composition & method & formation enthalpy [kJ/mol] \\
\hline
ErCl3 & experiment & -995 \\
GeI2 (298 K) & experiment & -88.002 \\
Al2SiO5 (Pnma, sillimanite, optimised to fit calorimetry and reversal experiments, 298 K) & experiment & -2584 \\
GdH2 (298 K) & experiment & -196.2 \\
Zn2SiO4 (trigonal) & experiment & -1642 \\
Cr3B4 (orthorhombic, 298 K) & experiment & -281.2 \\
CeO1.83 (298 K) & experiment & -1033.4 \\
UO3 (298 K) & experiment & -1260 \\
Cu(NH3)4(NO3)2 (orthorhombic) & experiment & -828 \\
PbO2 (298.15 K) & experiment & -277.4 \\
Ca3Fe2(SiO4)0.84(OH)8.64 (298 K) & experiment & -4823 \\
RbF (cubic, 298 K) & experiment & -555.6 \\
Ag8SnSe6 (298 K) & experiment & -320.4 \\
AgP3 (relative to white phosphorus, 298 K) & experiment & -69.1 \\
CaSO3(H2O)2 (hexagonal) & experiment & -1753 \\
Na3UO4 (298 K) & experiment & -2025.1 \\
SiO2 (P41212, α-cristobalite, 298 K) & experiment & -906.9 \\
Rb2O (298 K) & experiment & -330.8 \\
CrN (Fm-3m, NaCl type) & experiment & -124.8 \\
Na3PO4 (tetragonal, 298 K) & experiment & -1916.9 \\
UO2 (293 K) & experiment & -1130 \\
P2O5 & experiment & -1527 \\
SnS (orthorhombic, 298 K) & experiment & -107.9 \\
CaSO4 (298 K) & experiment & -1435 \\
FeS (P-62c, troilite, 298.15 K) & experiment & -101.67 \\
Ca10(PO4)6F2 (apatite, 298.15 K) & experiment & -13744 \\
PbF4 (298 K) & experiment & -930.7 \\
Ga2S3 (cubic, 298 K) & experiment & -516.3 \\
CaSO4 (insoluble anhydrite, 298.15 K) & experiment & -1434.1 \\
MoO2 (298 K) & experiment & -544 \\
Sr5U3O14 (298.15 K) & experiment & -7248.6 \\
Fe0.942O (wustite) & experiment & -266.27 \\